W2B5 (hexagonal) by measurement -> linear thermal expansion coefficient 7.8 10⁻⁶/K
Ta5Si3 (T2, along c, 293 to 1273 K) by measurement -> linear thermal expansion coefficient 8 10⁻⁶/K
FeO (373 to 473 K) by measurement -> linear thermal expansion coefficient 12 10⁻⁶/K
CuGe2P3 (F-43m, E1, F-43m) by measurement -> linear thermal expansion coefficient 8.2 10⁻⁶/K
SiC (diamond type, 300 K) by measurement -> linear thermal expansion coefficient 2.9 10⁻⁶/K
Be2C (antifluorite, 298 to 773 K) by measurement -> linear thermal expansion coefficient 10 10⁻⁶/K
NaBrO3 (573 K) by measurement -> linear thermal expansion coefficient 53 10⁻⁶/K
MgF2 (in the basal plane, 800 K) by measurement -> linear thermal expansion coefficient 16 10⁻⁶/K
Al (approximate value, 298 K) by measurement -> linear thermal expansion coefficient 25 10⁻⁶/K
Ti (commercially pure, approximate, 293 to 373 K) by measurement -> linear thermal expansion coefficient 9 10⁻⁶/K
Al6Si2O13 (mullite, along c) by measurement -> linear thermal expansion coefficient 5.8 10⁻⁶/K
Fe3Se4 (200 K) by measurement -> linear thermal expansion coefficient -0.9 10⁻⁶/K